Measured properties

## CaUF6 (LaF3 type)
Experimental results
unit cell: a = 6.928 Å, c = 7.127 Å

## Cu6Sn5 (P63/mmc, η, B8_1)
Experimental results
unit cell: a = 4.192 Å

## Ag4HgGe2S7 (monoclinic)
Experimental results
unit cell: a = 17.455 Å, b = 6.809 Å, c = 10.534 Å

## LaB3O6 (monoclinic)
Experimental results
unit cell: a = 7.956 Å, b = 8.161 Å, c = 6.499 Å

## PrBa2HfO5.5 (Fm-3m)
Experimental results
unit cell: a = 8.541 Å

## CrSi (P213, B20 (FeSi type))
Experimental results
unit cell: a = 4.62 Å

## Ni50Ga42Ge8 (P213, FeSi type (B20))
Experimental results
unit cell: a = 4.65 Å

## Cu2ZnGeTe4 (tetragonal)
Experimental results
unit cell: a = 5.999 Å, c = 11.918 Å

## InN (cubic, 300 K)
Experimental results
unit cell: a = 4.98 Å

## MnNb2O6 (niobite (columbite) type)
Experimental results
unit cell: a = 14.39 Å, b = 5.77 Å, c = 5.08 Å

## Sb2O3 (valentinite)
Experimental results
unit cell: a = 4.911 Å, b = 12.464 Å, c = 5.412 Å

## LiCd3 (P63/mmc, A3)
Experimental results
unit cell: a = 3.08 Å, c = 4.89 Å

## VS (P63/mmc, NiAs type (B8))
Experimental results
unit cell: a = 3.36 Å, c = 5.81 Å

## Na5Fe3F14 (β, monoclinic, 298 K)
Experimental results
unit cell: a = 7.48 Å, b = 7.45 Å, c = 10.47 Å

## Na4P2O6(H2O)10
Experimental results
unit cell: a = 16.97 Å, b = 6.97 Å, c = 14.5 Å

## La0.75Al0.25FeO3 (powder, orthorhombic perovskite)
Experimental results
unit cell: a = 5.543 Å, b = 7.84 Å, c = 5.544 Å